Values from experiment

[measured] Lu3Al5O12 (at 535 nm, garnet, Ce-doped): refractive index = 1.84